Measured properties

formula, source, thermal conductivity [W/(m K)]
"PuO2 (unirradiated, 366 K)", measured, 6.23
"KCr(SO4)2(H2O)12 (alum, 83 K)", measured, 1.3
Fe0.9939Mn0.0061, measured, 61.9
"Si (cubic, 250 K)", measured, 191
"Ti (commercially pure, grade 2)", measured, 17
TaC, measured, 50
"Si3N4 (ceramic, sintered with YH2 additive, 24 h at 1900 °C)", measured, 131.6
"Al2O3 (ceramic, 99.5% pure)", measured, 36.78